Experimental results

composition & method & Néel temperature [K] \\
\hline
FeO (Fm-3m, NaCl type) & experiment & 186 \\
Tb0.5Y0.5 (extrapolated to 1 bar from high-pressure data) & experiment & 149 \\
Sr3Ir2O7 (layered perovskite) & experiment & 285 \\
SmPtSi (I41md, LaPtSi type) & experiment & 4 \\
YFeO3 (perovskite) & experiment & 645 \\
FeOCl (approximate onset of magnetic hyperfine splitting) & experiment & 92 \\
DyMn12 & experiment & 110 \\
V6O13 & experiment & 55 \\
DyNi2B2C (I4/mmm, LuNi2B2C type) & experiment & 11 \\
UPd2Ga3 (P63/mmc, BaB2Pt3 type) & experiment & 13 \\
Ba2CoWO6 & experiment & 18 \\
ZnCr2Se4 (Fd-3m, ordered phase to antiferromagnetic transition) & experiment & 22 \\
PrBa2Cu2NbO8 (powder, Cu sublattice ordering, for Cu) & experiment & 340 \\
MnFe (γ) & experiment & 500 \\
CrAs0.4Sb0.6 & experiment & 350 \\
EuCr0.2Fe0.8O3 & experiment & 497 \\